Laboratory data

As measured, Zn (at 505 nm, in the basal plane) is found to have an extinction coefficient of 3.7627.
As measured, Si (at 632.8 nm) is found to have an extinction coefficient of 0.015464.
As measured, InSb (at 632.6 nm) is found to have an extinction coefficient of 1.799.
Fe (at 580 nm, 298 K) was studied experimentally, and its extinction coefficient equals 3.85.
NaCl (film, at 58000 nm) was studied experimentally, and its extinction coefficient equals 6.04.
As measured, CoSi2 (Fm-3m, film, at 517 nm, fluorite, epitaxial MBE film) is found to have an extinction coefficient of 1.586.
Mg2Ge (at 550 nm, approximate value) was studied experimentally, and its extinction coefficient equals 3.
Ni (at 690 nm, 298 K) was studied experimentally, and its extinction coefficient equals 4.
Sn (at 589.3 nm) was studied experimentally, and its extinction coefficient equals 5.3.
CeO2 (at 400 nm) was studied experimentally, and its extinction coefficient equals 0.0004.
Ta2O5 (film, at 600 nm) was studied experimentally, and its extinction coefficient equals 0.001.
Cr (at 435.8 nm, polished bulk metal) was studied experimentally, and its extinction coefficient equals 4.15.
As measured, Al (at 124 nm) is found to have an extinction coefficient of 1.178.
Ge2Sb2.5Te5 (film, at 650 nm, crystallised state) was studied experimentally, and its extinction coefficient equals 4.23.
As measured, Ag (at 1000 nm) is found to have an extinction coefficient of 7.1.
SiO2 (amorphous, at 101 nm) was studied experimentally, and its extinction coefficient equals 0.824.
As measured, Zn (at 589.3 nm, bulk metal) is found to have an extinction coefficient of 4.66.
As measured, SiO2 (amorphous, at 97.2 nm, 298 K) is found to have an extinction coefficient of 0.766.
Ni (at 1240 nm) was studied experimentally, and its extinction coefficient equals 5.74.
As measured, Ta2O5 (film, at 300 nm) is found to have an extinction coefficient of 0.008.
As measured, Zn (at 385 nm, along c) is found to have an extinction coefficient of 2.5088.
Ge (at 488 nm, 298 K) was studied experimentally, and its extinction coefficient equals 2.4.
InP (at 200 nm, 300 K) was studied experimentally, and its extinction coefficient equals 1.982.
Ba (at 633 nm) was studied experimentally, and its extinction coefficient equals 2.48.